Experimental results

Experiment gives Be2SiO4 (R-3, phenakite, mean up to 690 C, in the basal plane) a linear thermal expansion coefficient of 5.2 10⁻⁶/K.

Experiment gives Al2O3 (ceramic, 293 to 1873 K) a linear thermal expansion coefficient of 9.5 10⁻⁶/K.

Experiment gives BaPrCoFeO6 (double perovskite, oxygen-deficient (O6-delta), wide-range average, may include chemical expansion, 303 to 1273 K) a linear thermal expansion coefficient of 21 10⁻⁶/K.

Experiment gives La2Zr2O7 (298 to 1273 K) a linear thermal expansion coefficient of 9 10⁻⁶/K.

Experiments find that SiC (filament) has a linear thermal expansion coefficient of 4 10⁻⁶/K.

Experiments find that Pb (99.9% chemical lead) has a linear thermal expansion coefficient of 29.3 10⁻⁶/K.

Experiment gives Er (P63/mmc, hcp, 298 to 1273 K) a linear thermal expansion coefficient of 12.8 10⁻⁶/K.

Experiments find that Bi (in the basal plane, 300 K) has a linear thermal expansion coefficient of 11.7 10⁻⁶/K.

Experiment gives Al2(MoO4)3 (above the phase transition, bulk dilatometric value) a linear thermal expansion coefficient of -2.83 10⁻⁶/K.

Experiment gives ZrW2O8 (ceramic, cubic, 473 to 773 K) a linear thermal expansion coefficient of -3.77 10⁻⁶/K.

Experiment gives Ag (Fm-3m, fcc, 273 to 373 K) a linear thermal expansion coefficient of 19.68 10⁻⁶/K.

Experiment gives TiO2 (brookite, along c, 1173 K) a linear thermal expansion coefficient of 10.5 10⁻⁶/K.

Experiment gives Al (Fm-3m, A1, 273 to 373 K) a linear thermal expansion coefficient of 23.7 10⁻⁶/K.

Experiment gives SiO2 (amorphous, vitreous silica, 25 K) a linear thermal expansion coefficient of -0.66 10⁻⁶/K.

Experiments find that HfO2 (monoclinic, 99.1% purity, 0.8% ZrO2, along c, 1073 to 1473 K) has a linear thermal expansion coefficient of 12.6 10⁻⁶/K.

Experiments find that Cr (bcc, 273 to 373 K) has a linear thermal expansion coefficient of 6.6 10⁻⁶/K.